Laboratory data

Experiment gives Co(IO3)2 a density of 5.01 g/cm³.
Experiment gives Mg (hexagonal) a density of 1.74 g/cm³.